Experimental results

formula, source, bond length [Å]
"MgS (F-43m, zincblende, for Mg-S)", experimental, 2.4